{"formula": "SnO2 (P42/mnm, rutile, directional average)", "source": "measured", "electronic permittivity": 4}
{"formula": "Se (trigonal, along c)", "source": "measured", "electronic permittivity": 12}
{"formula": "KBr (Fm-3m, NaCl type)", "source": "measured", "electronic permittivity": 2.33}
{"formula": "RbI (at 5 K or lower, 5 K)", "source": "measured", "electronic permittivity": 2.61}
{"formula": "ZnTe", "source": "measured", "electronic permittivity": 7.8}
{"formula": "Ba0.5Sr0.5TiO3 (film, square of refractive index, film deposited at 50% OMR, 298 K)", "source": "measured", "electronic permittivity": 5.48}
{"formula": "CuInTe2 (in the basal plane, 300 K)", "source": "measured", "electronic permittivity": 9.6}
{"formula": "ZnIn2S4 (layered, in the basal plane, 300 K)", "source": "measured", "electronic permittivity": 6}
{"formula": "Y3Fe5O12 (Ia-3d, garnet, approximate value)", "source": "measured", "electronic permittivity": 5}
{"formula": "InSb (F-43m)", "source": "measured", "electronic permittivity": 15.6}
{"formula": "KH2PO4 (at 500 nm, square of index near 500 nm, not long-wavelength limit, along c)", "source": "measured", "electronic permittivity": 2.16}
{"formula": "GaSb (300 K)", "source": "measured", "electronic permittivity": 14}
{"formula": "CsCl (optical frequency)", "source": "measured", "electronic permittivity": 2.62}
{"formula": "CaTiO3", "source": "measured", "electronic permittivity": 5.3}
{"formula": "Cu2O", "source": "measured", "electronic permittivity": 7}
{"formula": "SiO2 (amorphous)", "source": "measured", "electronic permittivity": 2.1}
{"formula": "SiO2 (amorphous, high-frequency dielectric constant)", "source": "measured", "electronic permittivity": 2.15}
{"formula": "CdTe (F-43m, zincblende, 300 K)", "source": "measured", "electronic permittivity": 7.1}
{"formula": "ZnS", "source": "measured", "electronic permittivity": 5.1}
{"formula": "CaCO3 (calcite, extrapolated from visible refractive index, in the basal plane)", "source": "measured", "electronic permittivity": 2.683}
{"formula": "CdTe (F-43m, zinc blende)", "source": "measured", "electronic permittivity": 7.13}
{"formula": "CdTe (optical dielectric constant)", "source": "measured", "electronic permittivity": 7.2}
{"formula": "Al2O3 (R-3c, α, in the basal plane)", "source": "measured", "electronic permittivity": 3.1}
{"formula": "Se (crystalline, infrared, in the basal plane)", "source": "measured", "electronic permittivity": 6.6}
{"formula": "InAs (cubic)", "source": "measured", "electronic permittivity": 12.3}
{"formula": "Hg0.91Mn0.09Te (295 K)", "source": "measured", "electronic permittivity": 9.9}
{"formula": "Ge (optical dielectric constant, empirical)", "source": "measured", "electronic permittivity": 16}
{"formula": "NH4Br (solid)", "source": "measured", "electronic permittivity": 2.9}
{"formula": "CdTe (polished on pitch, 293 K)", "source": "measured", "electronic permittivity": 7.3}
{"formula": "CdTe", "source": "measured", "electronic permittivity": 7.194}
{"formula": "SnS (orthorhombic, along c)", "source": "measured", "electronic permittivity": 16}
{"formula": "CdO (Fm-3m, rock salt)", "source": "measured", "electronic permittivity": 6.2}